compound	unit cell (lab-measured)
AgPbBiSe0.25Te2.75 (cubic)	a = 6.274 Å
CsCdGdTe3 (orthorhombic)	a = 4.512 Å, b = 16.783 Å, c = 11.818 Å
Ga (orthorhombic, axes set with c longest, 297 K)	a = 4.52 Å, b = 4.526 Å, c = 7.663 Å
Na1.5Mg2(AlO2)5.5(SiO2)30.5(H2O)18 (ferrierite)	a = 19.16 Å, b = 14.13 Å, c = 7.49 Å
Mn2Fe(CN)6(H2O)8 (monoclinic)	a = 9.44 Å, b = 7.52 Å, c = 12.4 Å
KAl0.973Fe0.027Si2O6 (leucite, tetragonal, synthesised at 1060 °C, 1 atm; nominal composition)	a = 13.104 Å, c = 13.759 Å
Cs2LiCr(CN)6 (P4/mnc, powder, tetragonal)	a = 7.6 Å, c = 10.777 Å
TiPt (α, B19)	a = 4.55 Å
Rb2OsBr6	a = 10.39 Å
PuIr2 (Fd-3m, MgCu2 type)	a = 7.512 Å
In2O3 (film, cubic, Eu-doped, 2 at% Eu/In in spray solution)	a = 10.131 Å
MnAl2(Si2O6)(OH)4 (carpholite)	a = 13.718 Å, b = 20.216 Å, c = 5.132 Å
CsTiOAsO4 (298 K)	a = 13.486 Å, c = 10.688 Å
Ho7Co6Sn23 (Ho7Co6Sn23 type)	a = 9.617 Å, c = 9.821 Å
TiC (polycrystal, neutron irradiated, 10^20 n/cm2)	a = 4.326 Å
Y0.8Bi1.2O3 (Fm-3m, fluorite)	a = 5.475 Å
MnS (F-43m, sphalerite, 298 K)	a = 5.6 Å
Ti3S4 (R-3m, rhombohedral, 21 sulphur layers)	a = 3.441 Å, c = 60.48 Å
OsSbS (arsenopyrite type, 298 K)	b = 6.151 Å
Ag3AuS2 (h, cubic, 693 K)	a = 4.97 Å
Cu2Pb2(SeO4)(SeO3)(OH)4 (schmiederite, monoclinic)	c = 9.35 Å
Pd2FeCu (tetragonal)	a = 5.02 Å, c = 4.37 Å
NbC (Fm-3m, NaCl type, 293 K)	a = 4.469 Å
Mo6Co6C (Fd-3m, eta (filled Ti2Ni type))	a = 10.897 Å
AgO (tetragonal)	a = 4.816 Å, c = 4.548 Å
(Lu0.912Y0.088)2SiO5 (Ce-doped, 298 K)	a = 14.263 Å, b = 6.635 Å, c = 10.242 Å
NiSbS (P213, cubic)	a = 5.91 Å
ScAs (Fm-3m, NaCl type)	a = 5.48 Å
Al2OC (P63mc, wurtzite type)	a = 3.19 Å, c = 5.09 Å
PtO (tetragonal, PdO type)	c = 5.34 Å
AgInS2 (I-42d, chalcopyrite)	a = 5.88 Å, c = 11.2 Å
GaNi10P3 (trigonal)	a = 7.629 Å, c = 9.447 Å